Sm (rhombohedral, 298 K) by measurement -> resistivity 94 μΩ cm